[measured] AlN (with GaN, along [0001]): size of the valence band offset = 0.5 eV
[measured] AlSb ((100) face, AlSb on GaSb(100), with GaSb): size of the valence band offset = 0.39 eV
[measured] GaSe (with Ge): size of the valence band offset = 0.83 eV
[measured] CdS (no intralayer, with Ge, Ge's edge is higher): size of the valence band offset = 1.6 eV
[measured] In0.05Ga0.95As (film, strained GaInAs layer on GaAs, with GaAs, In0.05Ga0.95As's edge is higher): size of the valence band offset = 0.049 eV
[measured] Si0.52Ge0.48 ((100) face, pseudomorphic, strained alloy on Si substrate, with Si, Si0.52Ge0.48's edge is higher): size of the valence band offset = 0.36 eV
[measured] GaSb (with InAs0.95Sb0.05): size of the valence band offset = 0.67 eV
[measured] Al0.3Ga0.7As (with GaAs): size of the valence band offset = 0.13 eV
[measured] Pr2O3 (film, epitaxial on Si(001), approximate value, with Si): size of the valence band offset = 1.1 eV
[measured] MoS2 (monolayer, stacked monolayer heterobilayer, with WSe2, WSe2's edge is higher): size of the valence band offset = 0.83 eV
[measured] CdTe ((111) face, alpha-Sn on CdTe(111), with Sn, Sn's edge is higher): size of the valence band offset = 1.1 eV
[measured] AlN (film, approximate, same for both growth sequences, with GaN, GaN's edge is higher): size of the valence band offset = 0.6 eV
[measured] Si (amorphous, film, hydrogenated a-Si:H with evaporated a-Ge, with Ge, Ge's edge is higher): size of the valence band offset = 0.2 eV
[measured] CdS (CdS(0001) film on MoTe2(0001), with MoTe2, MoTe2's edge is higher): size of the valence band offset = 0.9 eV
[measured] GaSb (Si overlayer on f substrate, with Si, Si's edge is higher): size of the valence band offset = 0.05 eV
[measured] ZnO (film, ZnO grown by plasma-enhanced MBE, with GaN, GaN's edge is higher): size of the valence band offset = 0.8 eV